Measured properties

Researchers measured LiFeSO4F (P-1, tavorite) and found that its Néel temperature is 25 K. Researchers measured UN and found that its Néel temperature is 53 K. When NiCl2(NH3)6 is measured, the Néel temperature is 1.45 K. Researchers measured GdRh2Si2 and found that its Néel temperature is 106 K. When CeCoGe2.1Si0.9 (I4mm, BaNiSn3 type) is measured, the Néel temperature is 3.9 K. Researchers measured KO2 and found that its Néel temperature is 7.1 K. Researchers measured V2O3 (monoclinic) and found that its Néel temperature is 170 K. When UAs (Fm-3m, NaCl type) is measured, the Néel temperature is 127 K. When VBr2 (P-3m1, CdI2 type) is measured, the Néel temperature is 29.5 K. When Er is measured, the Néel temperature is 84 K. When CsCoCl3 (P63/mmc, upper of two successive magnetic transitions (TN1)) is measured, the Néel temperature is 21.5 K. When (La0.5Nd0.5)0.667Ca0.333MnO3 (approximate, charge-ordered regions coexisting with ferromagnetic phase) is measured, the Néel temperature is 170 K. When Fe3BO6 (Pnma) is measured, the Néel temperature is 508 K. Researchers measured BiCrO3 (perovskite, G-type antiferromagnet or parasitic weak ferromagnet) and found that its Néel temperature is 110 K. Researchers measured DyFeWO6 (Pna21, Fe and Dy moments order together) and found that its Néel temperature is 18 K. Researchers measured DyFeO3 (perovskite, rare-earth sublattice ordering, not Fe) and found that its Néel temperature is 3.2 K. Researchers measured NdTi2Al20 and found that its Néel temperature is 1.45 K. Researchers measured K2IrF6 and found that its Néel temperature is 0.46 K. Researchers measured MnCl2 and found that its Néel temperature is 2 K. Researchers measured CeRhIn5 (tetragonal) and found that its Néel temperature is 3.8 K. When La2CuO4 (approximate maximum, very sensitive to oxygen content) is measured, the Néel temperature is 300 K. When CeTe2 (tetragonal) is measured, the Néel temperature is 4 K. When V2O3 (Cr2O3 type) is measured, the Néel temperature is 173 K. Researchers measured Fe0.20Mn0.40Al0.40 (polycrystal, disordered bcc, peak in real part; quenched from 1000 C) and found that its Néel temperature is 219 K.